Values from experiment

When KAl11O17 (β-alumina, for K) is measured, the activation energy of ionic conduction is 6.8 kcal/mol. When Zr0.9Yb0.2O2.1 (ZrO2 + 10 mol% Yb2O3, for O) is measured, the activation energy of ionic conduction is 19.6 kcal/mol. When Na3AlF6 (cryolite, monoclinic, below 560 C; mobile ion not identified) is measured, the activation energy of ionic conduction is 16.5 kcal/mol. Researchers measured NH4H2PO4 (above 85 C, for H) and found that its activation energy of ionic conduction is 20.4 kcal/mol. When Ag8HgS2I6 (for Ag) is measured, the activation energy of ionic conduction is 2.95 kcal/mol. Researchers measured Zr0.85Ca0.15O1.85 (Fm-3m, ceramic, fluorite, for O, 773 to 1673 K) and found that its activation energy of ionic conduction is 27 kcal/mol. When Zr0.82Ca0.18O1.82 (ceramic, sintered 2000 C, for O, 873 to 1473 K) is measured, the activation energy of ionic conduction is 30 kcal/mol. Researchers measured KH2PO4 (for H, along a) and found that its activation energy of ionic conduction is 15.9 kcal/mol. Researchers measured SiO2 (amorphous, vitreous silica, fused silica with about 12 ppm alkali, K exchanged in, for K, 463 to 743 K) and found that its activation energy of ionic conduction is 30 kcal/mol. Researchers measured Ag3SI (for Ag) and found that its activation energy of ionic conduction is 3.3 kcal/mol.